- Th: Young's modulus (measured) 78 GPa
- UN: Young's modulus (measured) 265 GPa
- Al2O3 (ceramic, sintered, 95% dense): Young's modulus (measured) 365 GPa
- Si ((100) face, Si(100) sample): Young's modulus (measured) 130 GPa
- Be (P63/mmc, hcp): Young's modulus (measured) 303 GPa
- C (Fd-3m, diamond): Young's modulus (measured) 1210 GPa
- Ti0.66Nb0.34 (polycrystal, water-quenched after 24 h at 900 C, 298 K): Young's modulus (measured) 75 GPa
- BeO (ceramic, typical, 99% BeO ceramic): Young's modulus (measured) 340 GPa
- Cu (polycrystal, annealed drawn bar, approximate): Young's modulus (measured) 131 GPa
- Ti (hcp): Young's modulus (measured) 120 GPa
- Al2O3 (sapphire): Young's modulus (measured) 390 GPa
- SiC (ceramic, pressureless sintered, commercial grade): Young's modulus (measured) 410 GPa
- Al2O3 (whisker): Young's modulus (measured) 436 GPa
- AlN (film, RF magnetron sputtered film, nanoindentation): Young's modulus (measured) 180 GPa
- Nb: Young's modulus (measured) 99 GPa
- Y2O3 (cubic, 1623 K): Young's modulus (measured) 131 GPa
- La (α, dhcp): Young's modulus (measured) 37 GPa
- B4C (moulded): Young's modulus (measured) 500 GPa
- KMg3AlSi3O10(OH)2 (phlogopite, natural mineral, Aldan): Young's modulus (measured) 68 GPa
- Y2O3 (ceramic): Young's modulus (measured) 170 GPa
- Al6Si2O13 (ceramic, mullite, void-free value, corrected for porosity): Young's modulus (measured) 229 GPa
- Si3N4: Young's modulus (measured) 373 GPa
- La: Young's modulus (measured) 39 GPa
- SiC (α): Young's modulus (measured) 427 GPa
- SiC (polycrystal, α, sublimed, 99.3% dense, 2000 um grains, 298 K): Young's modulus (measured) 476 GPa
- AlN (ceramic, 298 K): Young's modulus (measured) 339 GPa
- Al2O3 (high-strength form, tensile strength 2100 kgf/mm2): Young's modulus (measured) 426 GPa
- Sc2O3 (cubic, 1923 K): Young's modulus (measured) 186 GPa
- K: Young's modulus (measured) 3.6 GPa
- Mo (film, evaporated film): Young's modulus (measured) 324 GPa
- Ti (bulk reference value, conventional grain size): Young's modulus (measured) 120 GPa
- WC (ceramic): Young's modulus (measured) 690 GPa